Reported measurements

[experimental] PrNi2Si2 (maximum value of modulated structure, for Pr, along c, 5.5 K): ordered moment = 2.6 μB
[experimental] ErMn2Si2 (for Mn): ordered moment = 2.3 μB
[experimental] TbZn2 (Imma, KHg2 type, for Tb): ordered moment = 8.9 μB
[experimental] ErCo2B2C (for Er, along b): ordered moment = 6.8 μB
[experimental] Sr2Fe0.95V0.05MoO6 (I4/m, powder, tetragonal double perovskite, Fe site with antisite Mo, moments refined along [110], for Fe, 300 K): ordered moment = 1.8 μB
[experimental] UPd2Si2 (I4/mmm, ThCr2Si2 type, for U): ordered moment = 2 μB
[experimental] Mn5Ge2 (κ, first Mn sublattice, for Mn): ordered moment = 2.18 μB
[experimental] LaFeO3 (Pnma, orthorhombic, for Fe): ordered moment = 4.6 μB
[experimental] U(Pt0.95Pd0.05)3 (for U, along b): ordered moment = 0.6 μB
[experimental] LaFeO3 (for Fe): ordered moment = 4.6 μB
[experimental] La2CuO4 (orthorhombic, average per Cu, well below Neel temperature, for Cu): ordered moment = 0.6 μB
[experimental] Pr0.5Ca0.5MnO3 (Mn3+ site, charge-ordered state, for Mn): ordered moment = 2.74 μB
[experimental] Mn3Si (Fm-3m, D0_3, B/D sites, for Mn, 4.2 K): ordered moment = 0.19 μB
[experimental] La2CuO4 (orthorhombic, low temperature, oxygen off-stoichiometric sample with Neel temperature about 200 K, for Cu): ordered moment = 0.35 μB
[experimental] Fe3Si (Fm-3m, DO3, A site, 4 Fe and 4 Si nearest neighbours, for Fe): ordered moment = 1.07 μB
[experimental] Mn2Sb (P4/nmm, Cu2Sb type, M(I) site, antiparallel to M(II), for Mn): ordered moment = 2.13 μB